CrB (orthorhombic) by measurement -> melting point 2230 K
MoB (tetragonal) by measurement -> melting point 2870 K